Reported measurements

composition & method & density [g/cm³] \\
\hline
Mg6Cr2(OH)16CO3(H2O)4 (stichtite, approximate, from specific gravity) & experiment & 2.2 \\
BiFe0.97Zr0.03O3 (R3c, ceramic, R3c distorted perovskite, hexagonal axes, X-ray density, 298 K) & experiment & 8.3 \\
Cu3(IO3)6(H2O)2 (P-1, bellingerite, measured specific gravity) & experiment & 4.9 \\
CaCl2 (Pnnm, hydrophilite, synthetic, calculated from lattice constants) & experiment & 2.2 \\
TiC (Fm-3m, NaCl type) & experiment & 4.9 \\
Al2SiO5 (andalusite, printed as specific gravity) & experiment & 3.2 \\
Pb8Al4Si8O20(SO4)2(CO3)4(OH)8 (kegelite, calculated from X-ray cell) & experiment & 4.8 \\
Fe (cubic, 298 K) & experiment & 7.9 \\
TiO2 (I41/amd, anatase) & experiment & 3.9 \\
Sc2O3 (cubic) & experiment & 3.9 \\
CuHgSBr (orthorhombic, experimental density, 298 K) & experiment & 6.6 \\
As2O3 (claudetite) & experiment & 4.2 \\
Na0.5Pb1.75GeSe4 (cubic, X-ray density, 173 K) & experiment & 6.4 \\
Al2Si2O5(OH)4 (Cc, halloysite, X-ray density) & experiment & 2.6 \\
GaI3 & experiment & 4.5 \\
Lu2C3 (I-43d, Pu2C3 type, X-ray density; prepared at 70 kbar, 1300 C) & experiment & 9.9 \\
PbMoO4 (wulfenite) & experiment & 6.8 \\
Fe0.953O (Fm-3m, wustite (defect rock salt), 290 K) & experiment & 5.7 \\
(NH4)2SiF6 (α, cubic) & experiment & 2 \\
As & experiment & 5.7 \\
CuFeS2 (chalcopyrite) & experiment & 4.3 \\
Sr & experiment & 2.6 \\
C (Fd-3m, film, diamond, CVD film) & experiment & 3.5 \\
Ti1.2Mn1.8H3 & experiment & 5.2 \\
Ag (293 K) & experiment & 10 \\
Cu26Nb2Sn6S32 (polycrystal, cubic, calculated from lattice parameter) & experiment & 4.6 \\
Na3.1Eu2.9AlAs4 (hexagonal, X-ray density, 200 K) & experiment & 4.7 \\
CrI3 (hexagonal) & experiment & 5.3 \\
Cu2(AsO4)(OH) (olivenite, specific gravity) & experiment & 4.3 \\
MgSO4(H2O)7 (293 K) & experiment & 1.7 \\
Ga (293 K) & experiment & 5.9 \\
B4C (whisker) & experiment & 2.5 \\